| compound | magnetic order, measured |
|---|---|
| Mn3Pt (cubic, noncollinear) | antiferromagnetic |